- Al2O3 (at 900 nm, sapphire): birefringence (measured) 0.0079
- LiNbO3 (at 600 nm): birefringence (measured) 0.092
- ZnGeP2 (long-wavelength infrared): birefringence (measured) 0.04
- CsBe2BO3F2 (R32, at 546 nm): birefringence (measured) 0.061
- K2SiO3(H2O) (at 589 nm): birefringence (measured) 0.03
- TiO2 (P42/mnm, at 589 nm, rutile, positive uniaxial): birefringence (measured) 0.29
- Ca8Al16Si24O80(H2O)24 (Cc, at 589 nm, scolecite): birefringence (measured) 0.007
- LiTaO3 (R3c, stoichiometric composition, optically negative): birefringence (measured) 0.002
- CaCO3 (R-3c, calcite, mean value): birefringence (measured) 0.16
- Al6(BO3)5F3 (at 589 nm, jeremejevite): birefringence (measured) 0.008
- BaS2O6(H2O)4 (at 589 nm): birefringence (measured) 0.03
- LiTaO3 (at 589 nm): birefringence (measured) 0.006
- Ca4(Al2Si2O8)3CO3 (at 589 nm, meionite): birefringence (measured) 0.04
- Al3(PO4)2(OH)3(H2O)5 (at 589 nm, wavellite): birefringence (measured) 0.027
- RbBe2BO3F2 (R32, at 694.3 nm): birefringence (measured) 0.073